Task: give the experimental result for KBr (for H2, 453 to 673 K).
Answer: activation energy of diffusion 0.81 eV